Task: give the experimental result for AlN (ceramic, circuit-board substrate).
Answer: density 3.3 g/cm³

Q: What density has been measured for Ne (solid)?
A: 1.51 g/cm³.

Task: give the experimental result for CaO (Fm-3m, lime, 298 K).
Answer: density 3.349 g/cm³

Task: give the experimental result for LiCl (given as specific gravity).
Answer: density 2.068 g/cm³

Q: What density has been measured for Ge2P2Se6 (amorphous, glass)?
A: 3.9 g/cm³.

Q: What density has been measured for Ag4Sn (Mg type (hP2))?
A: 10 g/cm³.

Q: What density has been measured for BaZrSi3O9(H2O)3 (R32, komkovite)?
A: 3.31 g/cm³.

Q: What density has been measured for Ca6Si6O17(OH)2 (xonotlite, specific gravity of mineral)?
A: 2.7 g/cm³.

Task: give the experimental result for NaCl (Fm-3m, halite, given as specific gravity).
Answer: density 2.1 g/cm³

Task: give the experimental result for Si (Fd-3m, diamond, marked uncertain, 298 K).
Answer: density 2.33 g/cm³

Task: give the experimental result for CoCO3 (R-3c, sphaerocobaltite).
Answer: density 4.208 g/cm³

Q: What density has been measured for Rh (initial density of shock-wave samples)?
A: 12.422 g/cm³.